Experimental results

- KBF4 (II, at 843 K, from enthalpy data): heat of fusion (experimental) 17.66 kJ/mol
- AuSn: heat of fusion (experimental) 25.82 kJ/mol
- Cd: heat of fusion (experimental) 6.2 kJ/mol
- Fe2SiO4 (Mg2SiO4 type): heat of fusion (experimental) 92 kJ/mol
- CaF2 (β): heat of fusion (experimental) 30 kJ/mol
- Re: heat of fusion (experimental) 33.2 kJ/mol
- K: heat of fusion (experimental) 2.38 kJ/mol
- Ni: heat of fusion (experimental) 15.88 kJ/mol
- Re (P63/mmc, hcp): heat of fusion (experimental) 33.23 kJ/mol
- C2N2: heat of fusion (experimental) 8.11 kJ/mol
- Zn (hcp): heat of fusion (experimental) 7.29 kJ/mol
- MgO: heat of fusion (experimental) 78 kJ/mol
- PH3: heat of fusion (experimental) 1.13 kJ/mol
- CaCO3 (calcite): heat of fusion (experimental) 36 kJ/mol
- Ti: heat of fusion (experimental) 13 kJ/mol
- InI3: heat of fusion (experimental) 18.5 kJ/mol
- K2MoO4: heat of fusion (experimental) 38.7 kJ/mol
- Kr (cubic): heat of fusion (experimental) 1.64 kJ/mol
- Ce (bcc): heat of fusion (experimental) 5.2 kJ/mol
- Mg2P2O7 (monoclinic): heat of fusion (experimental) 134.47 kJ/mol
- MgI2 (hexagonal): heat of fusion (experimental) 29 kJ/mol
- PbO (massicot): heat of fusion (experimental) 25.6 kJ/mol